Laboratory data

- MnSO4(H2O)5 (triclinic, 298 K): density (measured) 2.046 g/cm³
- SiO2 (α quartz): density (measured) 2.651 g/cm³
- S (S7): density (measured) 2.09 g/cm³
- Ca2Al2SiO7 (tetragonal): density (measured) 3.04 g/cm³
- SrF2 (140 K): density (measured) 4.311 g/cm³
- CaCl2(H2O)6 (85 K): density (measured) 1.7187 g/cm³
- Pr2(SO4)3(H2O)8 (X-ray density): density (measured) 2.82 g/cm³
- LiIO3 (hexagonal, 305 K): density (measured) 4.502 g/cm³
- Ca2Al2SiO7 (P-421m, gehlenite): density (measured) 3.054 g/cm³
- NiSeO3(H2O)2 (ahlfeldite): density (measured) 3.51 g/cm³
- Pr (hex): density (measured) 6.77 g/cm³
- MgSiO2(OH)2 (phase H): density (measured) 3.466 g/cm³
- ZnSeO3(H2O) (monoclinic, calculated from lattice parameters): density (measured) 3.886 g/cm³
- NbAs (tetragonal): density (measured) 7.93 g/cm³
- Cu2ZnSnS4 (tetragonal, directly measured density): density (measured) 4.49 g/cm³
- GaP (F-43m, sphalerite): density (measured) 4.1 g/cm³
- Lu2SiO5 (Ce-activated, 298 K): density (measured) 7.4 g/cm³
- ThO2 (ceramic, bulk density of ceramic product): density (measured) 10.01 g/cm³
- Be3Al2Si6O18 (beryl, flux-grown synthetic emerald with added iron oxide): density (measured) 2.685 g/cm³
- Cs (listed as specific gravity): density (measured) 1.873 g/cm³
- KAlSi2O6 (leucite, tetragonal): density (measured) 2.49 g/cm³
- U2O5 (monoclinic): density (measured) 10.5 g/cm³
- Ta2B (tetragonal, theoretical density from lattice): density (measured) 15.21 g/cm³
- KCl (specific gravity): density (measured) 2 g/cm³